Nb3S4 has a forbidden gap of 0 eV. It is a metal.

Yttrium titanium oxysulfide has a 1.9 eV forbidden gap.